YbFeZnO4 (R-3m, (1,1)-type) | measured | unit cell a = 3.43 Å
LiNiPO4 | measured | unit cell a = 10.03 Å, b = 5.85 Å, c = 4.68 Å